Experiment gives CdTe (polycrystal, hot-pressed Irtran, 373 K) a Young's modulus of 31 GPa.

Experiment gives Al (fcc, along [100]) a Young's modulus of 63.7 GPa.

Experiment gives Pd77.5Cu6Si16.5 (amorphous, metallic glass) a Young's modulus of 88 GPa.

Experiments find that B4C (ceramic, hot pressed) has a Young's modulus of 475 GPa.

Experiment gives Cu0.706Zn0.294 (polycrystal, annealed) a Young's modulus of 100 GPa.

Experiments find that Fe has a Young's modulus of 216 GPa.

Experiments find that Y3Al5O12 (ceramic) has a Young's modulus of 283.6 GPa.

Experiments find that GaP (F-43m, zincblende, isotropic polycrystal average) has a Young's modulus of 142.9 GPa.